- KF (n=1 Frenkel exciton): exciton binding energy (measured) 0.9 eV